{"formula": "Nb (sublimation heat at 300 K, 300 K)", "source": "measured", "cohesive energy [eV per atom]": 7.5}
{"formula": "Sc (sublimation energy)", "source": "measured", "cohesive energy [eV per atom]": 3.92}
{"formula": "Cu2O (heat of atomization of crystalline solid)", "source": "measured", "cohesive energy [eV per atom]": 3.8}
{"formula": "K (0 K)", "source": "measured", "cohesive energy [eV per atom]": 0.941}
{"formula": "C (diamond)", "source": "measured", "cohesive energy [eV per atom]": 7.55}
{"formula": "B2O3", "source": "measured", "cohesive energy [eV per atom]": 6.467}
{"formula": "Mo (bcc, sublimation enthalpy, 298 K)", "source": "measured", "cohesive energy [eV per atom]": 6.85}
{"formula": "In (heat of atomization)", "source": "measured", "cohesive energy [eV per atom]": 2.53}
{"formula": "AlN (hexagonal, atomization energy from thermochemical data at 298 K, 298 K)", "source": "measured", "cohesive energy [eV per atom]": 5.8}
{"formula": "I (enthalpy of atomisation at 298 K, 298.15 K)", "source": "measured", "cohesive energy [eV per atom]": 1.1073}
{"formula": "BN (F-43m, zincblende)", "source": "measured", "cohesive energy [eV per atom]": 6.7}
{"formula": "TiO (cubic, atomization enthalpy at 298 K, 298 K)", "source": "measured", "cohesive energy [eV per atom]": 6.42}
{"formula": "Fe (heat of sublimation)", "source": "measured", "cohesive energy [eV per atom]": 4.34}
{"formula": "I (atomization enthalpy at 298 K, 298 K)", "source": "measured", "cohesive energy [eV per atom]": 1.11}
{"formula": "LiF", "source": "measured", "cohesive energy [eV per atom]": 4.16}
{"formula": "Ca (heat of sublimation at 25 C, 298 K)", "source": "measured", "cohesive energy [eV per atom]": 1.85}
{"formula": "V (sublimation heat at 300 K, 300 K)", "source": "measured", "cohesive energy [eV per atom]": 5.33}
{"formula": "Ge (Fd-3m, diamond, 0 K)", "source": "measured", "cohesive energy [eV per atom]": 3.88}
{"formula": "Ag (fcc, heat of sublimation)", "source": "measured", "cohesive energy [eV per atom]": 2.84}
{"formula": "Ti (P63/mmc, α (hcp))", "source": "measured", "cohesive energy [eV per atom]": 4.85}
{"formula": "MgO (Fm-3m, rocksalt)", "source": "measured", "cohesive energy [eV per atom]": 5.13}
{"formula": "W (heat of condensation)", "source": "measured", "cohesive energy [eV per atom]": 8.8}
{"formula": "F (solid, 0 K)", "source": "measured", "cohesive energy [eV per atom]": 0.77}
{"formula": "Pb (sublimation energy at 0 K, 0 K)", "source": "measured", "cohesive energy [eV per atom]": 2.03}